CaMgSi2O6 (diopside, displacement along [100], along [001]) by measurement -> transverse speed of sound 3.95 km/s
(Mg0.91Fe0.085)2SiO4 (olivine, Hill average of single-crystal constants, 298 K) by measurement -> transverse speed of sound 4.932 km/s
Al (commercial-purity 2S-O) by measurement -> transverse speed of sound 3.1 km/s
ErBa2Cu3O6.9 (ceramic, 123, corrected for porosity, at 10 MHz, 80 K) by measurement -> transverse speed of sound 2.71 km/s
CaO (Fm-3m, rock salt, Hill average of single-crystal constants, 298 K) by measurement -> transverse speed of sound 4.928 km/s
TiB2 (ceramic, density 4.48 g/cm3) by measurement -> transverse speed of sound 7.32 km/s
Ag (isotropic) by measurement -> transverse speed of sound 1.6 km/s
SiO2 (quartz, average for zero-porosity isotropic aggregate) by measurement -> transverse speed of sound 4.15 km/s
Ge (along [100]) by measurement -> transverse speed of sound 3.51 km/s
Hg2Cl2 (I4/mmm, tetragonal, polarised along [001], along [1-10], 300 K) by measurement -> transverse speed of sound 1.084 km/s
CdI2 (P-3m1, CdI2 type, Hill average from single-crystal constants, 298 K) by measurement -> transverse speed of sound 1.224 km/s
Y3Al5O12 (Ia-3d, garnet) by measurement -> transverse speed of sound 5.03 km/s
KMg3AlSi3O10(OH)2 (phlogopite, displacement along [010]; density 2.80 g/cm3, along [100]) by measurement -> transverse speed of sound 5.06 km/s
W by measurement -> transverse speed of sound 2.873 km/s
(HfO2)0.9(Y2O3)0.1 (Fm-3m, fluorite, Hill average from single-crystal constants, 298 K) by measurement -> transverse speed of sound 2.952 km/s
SnTe (Fm-3m, NaCl type, polarised along [1-10], along [110], 298 K) by measurement -> transverse speed of sound 2.869 km/s
Ge (long-wavelength limit, along [100]) by measurement -> transverse speed of sound 3.579 km/s
NaAlSi2O6 (C2/c, jadeite, Voigt-Reuss-Hill average, 298 K) by measurement -> transverse speed of sound 5.35 km/s
Mg0.85Fe0.15SiO3 (orthopyroxene, displacement along [100], along [011]) by measurement -> transverse speed of sound 4.815 km/s
CaCO3 (calcite, isotropic polycrystalline average) by measurement -> transverse speed of sound 3.36 km/s
UO2 (Fm-3m, fluorite, Hill average of measured single-crystal constants, 296 K) by measurement -> transverse speed of sound 2.757 km/s
Tb by measurement -> transverse speed of sound 1.7 km/s
Y3Fe5O12 (Ia-3d, garnet, cubic, Hill average of single-crystal constants, 293 K) by measurement -> transverse speed of sound 3.886 km/s
Ti by measurement -> transverse speed of sound 3.19 km/s